Values from experiment

composition, source, Curie temperature [K]
Fe0.923Si0.077, experimental, 1003
"NdCo10Fe2B6 (R-3m, SrNi12B6 type)", experimental, 105
"MnCo2Ge (Heusler, cF16)", experimental, 905
"Zn0.57Fe2.43O4 (polycrystal, spinel)", experimental, 671
ErFe2H3.9 (powder), experimental, 280
Co2TiSn, experimental, 355
Ni0.438Fe0.562 (45 wt% Ni permalloy), experimental, 723.1
CuCr2Se3.8Br0.2, experimental, 406
Co0.52Ga0.48 (quenched sample), experimental, 5
"La0.83Sr0.13MnO2.98 (rhombohedral perovskite, onset of ordering, at 100 G)", experimental, 334
"LuFe10Mo2 (I4/mmm, ThMn12 type)", experimental, 260
Tb (hcp), experimental, 219.5
Ni85Co15 (fcc), experimental, 803
"Ni2Mn1.36Co0.04In0.6 (polycrystal, austenite, austenite phase, transforms to martensite on cooling)", experimental, 332
"Ni45.1Co6.2Mn37.2Sn11.5 (polycrystal, martensite, martensite phase, some residual austenite)", experimental, 147
Sr2VFeAsO3 (weak ferromagnetism of V 3d), experimental, 55
Ho3Fe5O12 (garnet), experimental, 567
"MgFe2O4 (ferrimagnetic, slowly cooled)", experimental, 679
Cu0.45Ni0.55 (annealed), experimental, 133
Co0.0019Pd0.9981 (mean of Gaussian distribution of Curie temperatures), experimental, 6.7
Mn2TiO4 (approximate), experimental, 77
EuO, experimental, 69.33
"MnP (ferromagnetic above 50 K, metamagnetic below)", experimental, 291
"MnFe2O4 (spinel, bulk)", experimental, 573
Li0.5Fe2.5O4 (ordered structure), experimental, 943
"Er0.187Ho0.813Rh4B4 (reentrant superconductor, ferromagnetic transition)", experimental, 5
"(Cr0.98Mn0.02)2GeC (polycrystal, MAX phase, approximate; higher of two transitions, from Mn-rich regions)", experimental, 120
La0.7Sr0.3MnO3 (polycrystal), experimental, 375
ThCo5.6, experimental, 735
CeCo12B6, experimental, 138
"Cu2MnIn (Fm-3m, Heusler)", experimental, 520
"Ba3Fe2TeO9 (hexagonal perovskite, ferrimagnetic)", experimental, 228